Measured properties

In the laboratory, PbTiO3 (ceramic, tetragonal perovskite, doped with 4 mol% Nb, poled at 200 C and 60 kV/cm) shows a piezoelectric coefficient d33 of 40 pC/N.